Values from experiment

| compound | unit cell, experimental |
|---|---|
| Cu8AgBi13S24 (cuprobismutite) | a = 17.65 Å, b = 3.93 Å, c = 15.24 Å |
| PbNbS3 (tetragonal) | a = 4.07 Å, c = 11.91 Å |
| GdFeO3 (GdFeO3-type perovskite, ambient conditions) | a = 5.35 Å, b = 5.61 Å, c = 7.67 Å |
| Bi0.85Nd0.15FeO3 (polycrystal, tetragonal, 298 K) | a = 5.6 Å, c = 7.8 Å |
| Lu2O3 (cubic) | a = 10.37 Å |
| Nb2SiTe4 (monoclinic) | a = 14.22 Å, c = 6.34 Å |
| Ba10(VO4)6Cl2 (apatite) | a = 10.55 Å, c = 7.75 Å |
| Mn2CoSn (polycrystal, B2, doubled cell (2a0), twice the B2 subcell, 298 K) | a = 6.01 Å |
| Rb2PbO3 (K2PbO3 type) | a = 10.84 Å, b = 7.49 Å, c = 6.01 Å |
| Na2Cu2TeO6 | a = 5.71 Å, b = 8.68 Å, c = 5.94 Å |
| LiAlO2 (γ-NaAlO2 type) | a = 5.18 Å, c = 6.31 Å |
| Cs2YbCl5 (powder, Cs2DyCl5 type) | a = 15.15 Å, b = 9.46 Å, c = 7.41 Å |